Measured properties

Measurements on Mg2SiO4 (ceramic, forsterite, typical commercial ceramic) yield a linear thermal expansion coefficient of 10 10⁻⁶/K.